Laboratory data

composition, source, melting point [°C]
YAlO3 (Ce-doped), measured, 1875
KHfF5, measured, 435
Ag6Ge2S7, measured, 675
ZrC, measured, 3535
"Pu (Im-3m, epsilon, bcc)", measured, 637
BeNb2O6, measured, 1445
W2C (hexagonal (L'3)), measured, 2730
CeO2, measured, 2730